Measured properties

As measured, NbC (face-centered cubic) is found to have a melting point of 3500 °C.
As measured, Cs2ZrCl6 is found to have a melting point of 809 °C.
As measured, Al2O3 (R-3c, corundum, approximate) is found to have a melting point of 2020 °C.
Pt (polycrystal, interconnect wire) was studied experimentally, and its melting point equals 1769 °C.
As measured, K2B4O7 is found to have a melting point of 815 °C.
As measured, KSnCl3 is found to have a melting point of 225 °C.
RbCl was studied experimentally, and its melting point equals 713 °C.
As measured, GaI3 (P21/c) is found to have a melting point of 212 °C.
As measured, LaCl3 (hexagonal) is found to have a melting point of 860 °C.
As measured, Na3ScCl6 is found to have a melting point of 570 °C.
As measured, Mo0.33Rh0.67 (ε, hexagonal close-packed, congruent, liquidus maximum) is found to have a melting point of 2075 °C.
GdVO4 (I41/amd, approximate) was studied experimentally, and its melting point equals 1800 °C.